Experimental results

compound, source, saturation moment per atom [μB]
Fe (α (bcc)), measured, 2.2
GdCo4.75Al0.25 (4.2 K), measured, 0.183
"Gd2Co17 (R-3m, Th2Zn17 type, 4.2 K)", measured, 0.721
"MnFe2O4 (spinel, saturation moment per formula unit)", measured, 0.657
"Co (P63/mmc, hcp)", measured, 1.7
"YCo12B6 (at 2 T, 4 K)", measured, 0.28
Co2TiAl (5 K), measured, 0.188
SrFe12O19, measured, 0.625
"Y2Co17 (R-3m, Th2Zn17 type)", measured, 1.42
"La2CoMnO6 (film, on SrTiO3, grown in 200 mTorr O2, 10 K)", measured, 0.57
"Zn0.6Ge0.4Ni0.8Fe1.2O4 (spinel, 77 K)", measured, 0.397
Y2Co17, measured, 1.45
Y2Co13SiB (4.2 K), measured, 0.912
"Tb3Fe5O12 (garnet, spontaneous magnetisation at T, ferrimagnet, along [111], 80 K)", measured, 0.3493
"TbCo2B2C (at 9 T, 2 K)", measured, 1.37
"Co (film, bcc, 150 Å film on GaAs(001), average including reduced-moment interface; bcc in early growth stages, 300 K)", measured, 1.6